formula, source, unit cell
"LiCoSbO4 (Fd-3m, spinel)", measured, a = 8.56 Å
PuO (fcc), measured, a = 4.958 Å
Ca0.5Ce0.5ZrTi1.5Fe0.5O7 (zirconolite), measured, "a = 12.57 Å, b = 7.26 Å, c = 11.39 Å"
"LaMo6S8 (R-3, rhombohedral, hexagonal axes)", measured, "a = 9.12 Å, c = 11.48 Å"
"Ce0.7Y0.3PdAl (P-62m, ZrNiAl type, low-temperature setup, 298 K)", measured, "a = 7.182 Å, c = 4.175 Å"
"Mg0.81Fe0.19Al2O4 (Fd-3m, spinel)", measured, a = 8.128 Å
FeAsO4(H2O)2 (scorodite), measured, "a = 10.325 Å, b = 8.953 Å, c = 10.038 Å"
ThC (face-centred cubic), measured, a = 5.346 Å
KV4(PO4)(P2O7)(P4O13), measured, "a = 10.085 Å, b = 10.231 Å, c = 10.828 Å"
"PuAl3 (hexagonal, stable 1300-1483 K)", measured, "a = 6.084 Å, c = 14.427 Å"
"TaVO5 (powder, orthorhombic)", measured, "a = 11.86 Å, b = 5.516 Å, c = 6.928 Å"
"NaCrSe2 (R-3m, α-NaFeO2 type, hexagonal axes)", measured, c = 20.48 Å
"Pr1.105Fe4B4 (rare-earth sublattice subcell of composite structure, 298 K)", measured, c = 3.51 Å
Cd(PO3)2 (orthorhombic), measured, "a = 9.607 Å, b = 13.7 Å, c = 7.038 Å"
"V0.75Al0.25 (bcc, 298 K)", measured, a = 3.054 Å
"La2CuO4 (orthorhombic, distorted K2NiF4 type, reported as Abma, a < b)", measured, a = 5.366 Å